[experimental] SO3 (ice-like): heat of fusion = 1.8 kcal/mol
[experimental] BaCl2: heat of fusion = 3.9 kcal/mol
[experimental] HgTe: heat of fusion = 8.5 kcal/mol
[experimental] Na2MoO4: heat of fusion = 5.12 kcal/mol
[experimental] Na2MoO4 (SOL-D): heat of fusion = 5.12 kcal/mol
[experimental] Pd: heat of fusion = 3.86 kcal/mol
[experimental] HgI2: heat of fusion = 4.53 kcal/mol
[experimental] Ho: heat of fusion = 2.91 kcal/mol
[experimental] Fe (δ): heat of fusion = 3.6 kcal/mol
[experimental] Ga: heat of fusion = 1.335 kcal/mol
[experimental] Se (trigonal): heat of fusion = 1.49 kcal/mol
[experimental] Np(BH4)4: heat of fusion = 6 kcal/mol
[experimental] Li: heat of fusion = 0.72 kcal/mol
[experimental] Ni (A1): heat of fusion = 4.3 kcal/mol
[experimental] Hf(BH4)4: heat of fusion = 3.4 kcal/mol
[experimental] KSCN: heat of fusion = 3.1 kcal/mol
[experimental] Tl (β): heat of fusion = 0.99 kcal/mol
[experimental] Ni (from difference of sublimation and vaporization enthalpies at melting point): heat of fusion = 4.6 kcal/mol
[experimental] Cs2MnCl4: heat of fusion = 6.29 kcal/mol
[experimental] Na2SiO3: heat of fusion = 12.5 kcal/mol
[experimental] BaI2: heat of fusion = 6.34 kcal/mol
[experimental] LiCl: heat of fusion = 4.75 kcal/mol
[experimental] (NPF2)3: heat of fusion = 5.2 kcal/mol
[experimental] KBr: heat of fusion = 6.1 kcal/mol